LaNi5 (298 K) was studied experimentally, and its formation enthalpy equals -158.9 kJ/mol. As measured, Fe3O4 (Fd-3m, magnetite, 298.15 K) is found to have a formation enthalpy of -1115.7 kJ/mol. As measured, BeSO4(H2O)2 (298.15 K) is found to have a formation enthalpy of -1823.1 kJ/mol. As measured, VO (face-centred cubic, 298 K) is found to have a formation enthalpy of -432 kJ/mol.